In the laboratory, CaAl2Si4O12(H2O)4 (laumontite) shows a density of 2.29 g/cm³.
In the laboratory, H3AsO4(H2O)0.5 (298 K) shows a density of 2.5 g/cm³.
According to lab measurements, Fe0.884S (pyrrhotite, natural crystal, initial density of shock sample) has a density of 4.61 g/cm³.
According to lab measurements, K2SiF6 (cubic, 290 K) has a density of 2.67 g/cm³.
According to lab measurements, Ba(IO3)2 (monoclinic, 293 K) has a density of 5.23 g/cm³.
According to lab measurements, La1.775Sr0.225CuO4 (I4/mmm) has a density of 6.94 g/cm³.
In the laboratory, Ag4MnSb2S6 (P21/c, samsonite) shows a density of 5.51 g/cm³.
According to lab measurements, CsCl (293 K) has a density of 3.99 g/cm³.